Reported measurements

Measurements on SrCl2 (Fm-3m, CaF2 type, 298 K) yield a formation enthalpy of -198 kcal/mol. Measurements on CrSi2 (C40) yield a formation enthalpy of -24 kcal/mol.